HgS (vermilion (hexagonal), artificial) | measured | density 8.09 g/cm³
BeO (ceramic, listed as bulk density) | measured | density 3 g/cm³